Measured properties

| formula | density [g/cm³], lab-measured |
|---|---|
| CoFe2O4 | 5.3 |